Values from experiment

Task: give the experimental result for Ni ((110) face).
Answer: work function 4.72 eV

Q: What work function has been measured for Cs (W0 in W = W0 + alpha T, extrapolated to 0 K)?
A: 1.9 eV.

Q: What work function has been measured for Re (mean of literature values, surface cleanliness less certain)?
A: 4.97 eV.

Q: What work function has been measured for Ba (polycrystal, average over exposed faces, mean of several experiments)?
A: 2.49 eV.

Q: What work function has been measured for Ni (film, relative to Ag standard at 4.33 eV)?
A: 4.96 eV.

Task: give the experimental result for W ((211) face, effective thermionic value).
Answer: work function 4.76 eV

Q: What work function has been measured for Te (polycrystal, preferred literature value)?
A: 4.7 eV.

Q: What work function has been measured for WC (approximate value)?
A: 4.3 eV.

Q: What work function has been measured for LaB6 (CaB6 type, thermionic emission)?
A: 2.7 eV.

Task: give the experimental result for Ti (sputter-cleaned surface, Ti3+ peak still seen).
Answer: work function 4.31 eV

Q: What work function has been measured for Pb?
A: 4.2 eV.

Q: What work function has been measured for In?
A: 4.1 eV.